Experimental results

As measured, Cd (hexagonal, along c, 273 K) is found to have a resistivity of 7.79 μΩ cm.
Na (bcc, 273 K) was studied experimentally, and its resistivity equals 4.2 μΩ cm.